Laboratory data

By experiment, one obtains for PbTe (cubic) a melting point of 1200 K.